As measured, Au (1253 K) is found to have a resistivity of 12 μΩ cm.

As measured, Mn (cubic, 295 K) is found to have a resistivity of 139 μΩ cm.

TiB2 (ceramic, conductivity, hot-pressed, 97.5% dense) was studied experimentally, and its resistivity equals 15 μΩ cm.

As measured, Nb2N (β, hexagonal close-packed) is found to have a resistivity of 142 μΩ cm.

As measured, Ta0.5Al0.5 (film, sputtered thin film) is found to have a resistivity of 250 μΩ cm.

Re (hcp, 293 K) was studied experimentally, and its resistivity equals 19 μΩ cm.

Ti (298 K) was studied experimentally, and its resistivity equals 45 μΩ cm.

As measured, Fe0.105Ni0.895 (polycrystal, 400 K) is found to have a resistivity of 19 μΩ cm.

Sr0.7Y0.3CoO2.63 (I4/mmm, conductivity maximum, metallic regime above 900 K, semiconducting at low temperature, 920 K) was studied experimentally, and its resistivity equals 1360 μΩ cm.

Cu (bulk value) was studied experimentally, and its resistivity equals 1.7 μΩ cm.

Sr2ScCo0.5Fe0.5PO3 (P4/nmm, polycrystal, sintered pellet, minor secondary phases, 298 K) was studied experimentally, and its resistivity equals 6000 μΩ cm.

Zn (293 K) was studied experimentally, and its resistivity equals 6 μΩ cm.

As measured, Ti0.84Mo0.16 (298 K) is found to have a resistivity of 117 μΩ cm.

W0.97Re0.03 (polycrystal, 0.5 mm wire, 1773 K) was studied experimentally, and its resistivity equals 54 μΩ cm.

Sn (residual resistivity subtracted, 295 K) was studied experimentally, and its resistivity equals 11 μΩ cm.

Re (293 K) was studied experimentally, and its resistivity equals 19 μΩ cm.